[experimental] Te: cohesive energy = 47 kcal/mol
[experimental] Tl (enthalpy of atomisation at 298 K, 298 K): cohesive energy = 43 kcal/mol
[experimental] Pd (fcc, sublimation enthalpy to monatomic gas, 298.15 K): cohesive energy = 90 kcal/mol
[experimental] Cd (sublimation enthalpy to monatomic gas at 298 K, 298 K): cohesive energy = 27 kcal/mol
[experimental] Ho (heat of sublimation): cohesive energy = 71 kcal/mol
[experimental] Si (heat of atomization at 300 K or melting point, whichever lower): cohesive energy = 108 kcal/mol
[experimental] Kr (fcc, heat of sublimation): cohesive energy = 2.7 kcal/mol
[experimental] InSb: cohesive energy = 121 kcal/mol